composition	zone-centre TO phonon (lab-measured) [cm⁻¹]
GaN (P63mc, wurtzite, A1, heavily doped n-type)	533
CdSe0.35Te0.65 (F-43m, zincblende, CdTe-like mode, 300 K)	145